Values from experiment

Experiments find that Cu (573 K) has a resistivity of 3.61 μΩ cm. Experiment gives Fe (average for iron, 293 K) a resistivity of 10 μΩ cm. Experiments find that Ca (293 K) has a resistivity of 3.5 μΩ cm. Experiments find that W (given as conductivity, 273 K) has a resistivity of 4.9 μΩ cm. Experiments find that Ni82Fe18 (film, 100 Å thick) has a resistivity of 30 μΩ cm. Experiment gives Al (fcc) a resistivity of 2.62 μΩ cm. Experiment gives Fe (pure iron, lowest literature value, 298 K) a resistivity of 9.71 μΩ cm. Experiment gives PuC0.85 a resistivity of 230 μΩ cm. Experiments find that W0.97Re0.03 (3 wt% Re, undoped, 293 K) has a resistivity of 9.8 μΩ cm. Experiment gives Ag (monofilament wire, 99% Ag) a resistivity of 1.6 μΩ cm. Experiments find that Fe3O4 (Fd-3m, inverse spinel, conductivity, approximate, 298 K) has a resistivity of 4000 μΩ cm. Experiment gives PtCo a resistivity of 30.2 μΩ cm. Experiments find that Li (bcc) has a resistivity of 9.26 μΩ cm. Experiments find that Cu0.756Au0.244 (50 wt% Cu, 273 K) has a resistivity of 11.07 μΩ cm. Experiments find that Cu (conductivity, rounded to integer) has a resistivity of 1.72 μΩ cm. Experiment gives Pt0.936Rh0.064 (polycrystal, annealed, composition converted from wt%, 293 K) a resistivity of 16.6 μΩ cm. Experiments find that Ir (1200 K) has a resistivity of 25.1 μΩ cm. Experiment gives Au (residual resistivity subtracted, 150 K) a resistivity of 1.04 μΩ cm. Experiment gives Cu60Ti40 (amorphous, metallic glass) a resistivity of 187 μΩ cm. Experiments find that Ta2Si (293 K) has a resistivity of 124 μΩ cm. Experiments find that Ni3Al (polycrystal, ideally pure, residual resistivity excluded, 300 K) has a resistivity of 31.1 μΩ cm. Experiments find that K (78.2 K) has a resistivity of 1.3 μΩ cm. Experiments find that Ni (300 K) has a resistivity of 7.31 μΩ cm. Experiment gives Fe (Im-3m, bcc, 295 K) a resistivity of 9.8 μΩ cm. Experiment gives FeTi (Pm-3m, CsCl type, residual resistivity ratio 8, 298 K) a resistivity of 16.7 μΩ cm. Experiment gives Cu (solid at melting point, 1356 K) a resistivity of 10.3 μΩ cm. Experiment gives Al (ideal, residual resistivity subtracted, 295 K) a resistivity of 2.74 μΩ cm. Experiments find that Mo (300 K) has a resistivity of 5.5058 μΩ cm. Experiments find that Ta (973 K) has a resistivity of 43 μΩ cm. Experiment gives CoSi2 (film, depends strongly on preparation) a resistivity of 25 μΩ cm. Experiments find that Fe0.512Ni0.488 (300 K) has a resistivity of 31.4 μΩ cm. Experiment gives UN (298 K) a resistivity of 200 μΩ cm.